In the laboratory, ZnSe shows a linear thermal expansion coefficient of 7.8 10⁻⁶/K.
In the laboratory, InSe (in the basal plane, 200 K) shows a linear thermal expansion coefficient of 14 10⁻⁶/K.
In the laboratory, Ir (Fm-3m, fcc, 773 K) shows a linear thermal expansion coefficient of 7.2 10⁻⁶/K.
According to lab measurements, Y (in the basal plane, 300 K) has a linear thermal expansion coefficient of 4.6 10⁻⁶/K.
According to lab measurements, Ti3Al (P63/mmc, D0_19) has a linear thermal expansion coefficient of 12 10⁻⁶/K.
In the laboratory, Cu (348 to 533 K) shows a linear thermal expansion coefficient of 18 10⁻⁶/K.
In the laboratory, Ag2Al (hexagonal, along c, 298 K) shows a linear thermal expansion coefficient of 21 10⁻⁶/K.
In the laboratory, LiAlSiO4 (high-quartz type, along c, 293 to 1073 K) shows a linear thermal expansion coefficient of -18 10⁻⁶/K.
In the laboratory, Ni (commercial purity, annealed sheet, 298 to 873 K) shows a linear thermal expansion coefficient of 16 10⁻⁶/K.
According to lab measurements, Mg2Al4Si5O18 (ceramic, cordierite) has a linear thermal expansion coefficient of 2.2 10⁻⁶/K.
In the laboratory, FeF2 (tetragonal, in the basal plane, 298 K) shows a linear thermal expansion coefficient of 17 10⁻⁶/K.
According to lab measurements, (Mo0.2Nb0.8)5Si3 (I4/mcm, powder, W5Si3 type, along c, 293 to 773 K) has a linear thermal expansion coefficient of 9.1 10⁻⁶/K.